Experimental results

When K0.5Na0.5Ta0.05Nb0.95O3 (ceramic, doped with 0.4 mol% Fe, 93% dense, poled at 3 kV/mm, 298 K) is measured, the piezoelectric coefficient d33 is 130 pC/N. When BaTiO3 (ceramic, tetragonal, textured ceramic, 85% texture, along [110]) is measured, the piezoelectric coefficient d33 is 788 pC/N. Researchers measured Pb(Zn0.3033Nb0.6067Ti0.09)O3 (rhombohedral, poled along [001], near morphotropic boundary, along [001], 298 K) and found that its piezoelectric coefficient d33 is 1570 pC/N. Researchers measured LiNbO3 (from thickness vibration mode, 298 K) and found that its piezoelectric coefficient d33 is 9.81 pC/N. Researchers measured Pb(NbO3)2 (ceramic, poled ceramic, 298 K) and found that its piezoelectric coefficient d33 is 90 pC/N. When Bi4.92Gd0.08Ti3FeO15 (ceramic) is measured, the piezoelectric coefficient d33 is 24 pC/N. Researchers measured Bi0.4Pb0.6Zn0.0125Zr0.0125Sc0.375Ti0.6O3 (ceramic, rhombohedral perovskite, randomly oriented ceramic) and found that its piezoelectric coefficient d33 is 216 pC/N. When PbZr0.49Ti0.51O3 (film, oriented film on substrate, along [111]) is measured, the piezoelectric coefficient d33 is 50 pC/N. When PbMg0.0833Nb0.1667Zr0.3525Ti0.3975O3 (ceramic) is measured, the piezoelectric coefficient d33 is 530 pC/N. When PbZn0.3Nb0.6Ti0.1O3 (ceramic, perovskite, sintered, 94-96% dense) is measured, the piezoelectric coefficient d33 is 200 pC/N. Researchers measured Pb((Mg0.3333Nb0.6667)0.4Ti0.352Zr0.248)O3 (ceramic, perovskite, Sm-doped) and found that its piezoelectric coefficient d33 is 910 pC/N. When (Bi0.5Na0.5)0.8(Bi0.5K0.5)0.2TiO3 (ceramic) is measured, the piezoelectric coefficient d33 is 157 pC/N. When PbMg0.2167Nb0.4333Ti0.35O3 (ceramic) is measured, the piezoelectric coefficient d33 is 563 pC/N. Researchers measured Pb0.85Sn0.15Ti0.95Mn0.05O3 (ceramic, tetragonal perovskite) and found that its piezoelectric coefficient d33 is 24 pC/N. Researchers measured BaTiO3 (tetragonal, single-domain, along c) and found that its piezoelectric coefficient d33 is 90 pC/N. Researchers measured BaTiO3 (ceramic, poled pure ceramic, density 5.85 g/cm3) and found that its piezoelectric coefficient d33 is 229 pC/N. When AlN (film) is measured, the piezoelectric coefficient d33 is 5.5 pC/N. When K0.46Na0.46Li0.05Ag0.03Nb0.95Ta0.05O3 (ceramic, perovskite, 298 K) is measured, the piezoelectric coefficient d33 is 252 pC/N. When Ba0.8Bi0.1K0.1TiO3 (ceramic, perovskite) is measured, the piezoelectric coefficient d33 is 63 pC/N. Researchers measured Bi0.5(Na0.7K0.2Li0.1)0.5TiO3 (film, perovskite, effective d33 of substrate-clamped film, single grain, maximum under 34 MV/m dc bias, 298 K) and found that its piezoelectric coefficient d33 is 64 pC/N. When Bi0.95Dy0.05FeO3 (ceramic, rhombohedral) is measured, the piezoelectric coefficient d33 is 31 pC/N. Researchers measured K0.47Na0.47Li0.05Ag0.01Nb0.95Ta0.05O3 (ceramic, perovskite, 298 K) and found that its piezoelectric coefficient d33 is 216 pC/N. Researchers measured PbZn0.3033Nb0.6067Ti0.09O3 (tetragonal perovskite, poled along pseudocubic [111], along [111], 403 K) and found that its piezoelectric coefficient d33 is 450 pC/N. Researchers measured K0.38Na0.58Li0.04Nb0.91Ta0.05Sb0.04O3 and found that its piezoelectric coefficient d33 is 306 pC/N. Researchers measured SrBi2Nb1.9V0.1O9 (ceramic, ordinarily fired, unoriented) and found that its piezoelectric coefficient d33 is 17.4 pC/N. Researchers measured ((K0.5Na0.5)0.95Li0.05Nb0.93Sb0.07O3)0.99(CaZrO3)0.01 (ceramic, 001-textured, F001 87%) and found that its piezoelectric coefficient d33 is 310 pC/N. Researchers measured Pb0.965La0.025Ti0.965Mn0.01O2.9525 (ceramic, tetragonal perovskite, poled ceramic, 298 K) and found that its piezoelectric coefficient d33 is 51 pC/N. When K0.5Na0.5Nb0.7Ta0.3O3 is measured, the piezoelectric coefficient d33 is 61 pC/N. Researchers measured (K0.5Na0.5Nb0.96Sb0.04O3)0.96(Bi0.5Na0.5Zr0.8Sn0.2O3)0.04 (ceramic, R-T phase coexistence, 298 K) and found that its piezoelectric coefficient d33 is 465 pC/N. When K0.8Na0.2NbO3 (orthorhombic, poled along [001]C, multidomain, 298 K) is measured, the piezoelectric coefficient d33 is 104.2 pC/N. When Pb0.98La0.02(Zr0.65Ti0.35)0.995O3 (ceramic, poled ceramic) is measured, the piezoelectric coefficient d33 is 150 pC/N. Researchers measured LiNbO3 (Li/Nb = 0.95, Czochralski) and found that its piezoelectric coefficient d33 is 6 pC/N.